Experimental results

## NiS (R3m, γ (millerite), 303 K)
Measured results
density: 5.34 g/cm³

## SrCeO3 (orthorhombic perovskite, theoretical density from lattice parameters, 298 K)
Measured results
density: 5.81 g/cm³

## CaCuVO4(OH) (P212121, calciovolborthite)
Measured results
density: 3.75 g/cm³

## U4O9 (cubic, 298 K)
Measured results
density: 11.2 g/cm³

## Ca2Mg5Si8O22(OH)2 (tremolite, at STP)
Measured results
density: 2.977 g/cm³

## H2O (ice, pure ice, 263 K)
Measured results
density: 0.9187 g/cm³

## Ca2Fe(BO)2(SiO4)2 (homilite, natural mineral, specific gravity)
Measured results
density: 3.38 g/cm³

## ZnSO4(H2O)7 (goslarite, 289.65 K)
Measured results
density: 1.966 g/cm³

## CdS (P63mc, greenockite (wurtzite type))
Measured results
density: 4.772 g/cm³

## (RbNO3)2Nd(NO3)3(H2O)4
Measured results
density: 2.56 g/cm³

## YPO4 (I41/amd, xenotime)
Measured results
density: 4.25 g/cm³

## CuFeS1.8 (powder, γ-chalcopyrite, tetragonal, X-ray density from cell, metal-excess model)
Measured results
density: 4.32 g/cm³

## CuFeSe2 (Pm-3m, eskebornite, directly measured)
Measured results
density: 5.35 g/cm³

## Sc2Se3 (Sc2S3 type, orthorhombic, 298 K)
Measured results
density: 4.55 g/cm³

## NdP5O14 (P21/c, monoclinic I)
Measured results
density: 3.37 g/cm³

## HCl (solid, corrected to 0 K, 0 K)
Measured results
density: 1.56 g/cm³

## Pr (hcp, 293 K)
Measured results
density: 6.77 g/cm³

## Pr2O3 (Ia-3, bixbyite)
Measured results
density: 6.34 g/cm³

## ZnI2 (hexagonal, 298 K)
Measured results
density: 4.7364 g/cm³

## CuI (F-43m, γ, zincblende)
Measured results
density: 5.62 g/cm³

## Bi0.8Dy0.2FeO3 (ceramic, X-ray density, nominal composition, minor impurity phases present)
Measured results
density: 8.19 g/cm³

## Au (commercially pure, 298 K)
Measured results
density: 19.32 g/cm³

## NiTe (P63/mmc, powder, NiAs type, X-ray density)
Measured results
density: 8.5 g/cm³

## CaTiSiO5 (C2/c, titanite, calculated from X-ray cell)
Measured results
density: 3.53 g/cm³